How wide is the band gap in sodium bromide? It's 7.5 eV. Sodium tetrathiostannate (Eg = 3.25 eV) is a wide-gap material.